Measured properties

compound & method & resistivity [μΩ cm] \\
\hline
Cu0.228Pd0.772 (15 wt% Cu, 300 K) & experiment & 37.16 \\